CaLu2S4 (Pnma, Yb3S4 type) | lab-measured | density 5.4 g/cm³